Measured properties

Task: give the experimental result for LiGaO2 (mm2, clamped, along b).
Answer: static permittivity 6

Q: What static permittivity has been measured for ZnO (constant stress, in the basal plane)?
A: 8.1.

Q: What static permittivity has been measured for Se (amorphous, approximate)?
A: 6.

Q: What static permittivity has been measured for AgCl (Fm-3m)?
A: 11.1.

Task: give the experimental result for EuF2 (Fm-3m, fluorite, 298 K).
Answer: static permittivity 8.3

Task: give the experimental result for Ta2O5 (film, 0.2 um capacitor dielectric).
Answer: static permittivity 24

Task: give the experimental result for HfO2 (film, approximate value, polycrystalline gate dielectric film).
Answer: static permittivity 20

Task: give the experimental result for BaTi4O9 (ceramic, orthorhombic, microwave frequency).
Answer: static permittivity 36

Q: What static permittivity has been measured for Ba0.917Ca0.083TiO3 (ceramic, poled, clamped (constant strain), along poling axis, along c, 298 K)?
A: 910.

Q: What static permittivity has been measured for BaF2 (Fm-3m, fluorite, 80 K)?
A: 7.01.

Q: What static permittivity has been measured for NaCl (bulk)?
A: 5.77.

Task: give the experimental result for (Pb0.855Nd0.11)(Ti0.94Mn0.02In0.04)O3 (ceramic, perovskite, poled ceramic, perpendicular to poling axis, constant stress, in the basal plane, 298 K).
Answer: static permittivity 318

Q: What static permittivity has been measured for PbCO3 (at 1 MHz, 288 K)?
A: 18.6.

Q: What static permittivity has been measured for LaAlO3 (rhombohedral perovskite, at 10 kHz, 90 K)?
A: 23.

Task: give the experimental result for GaP (cubic -43m, unclamped (constant stress)).
Answer: static permittivity 11.1

Q: What static permittivity has been measured for KAl3Si3O10(OH)2 (muscovite, clear ruby mica, 1 kHz to 1 MHz, 298 K)?
A: 7.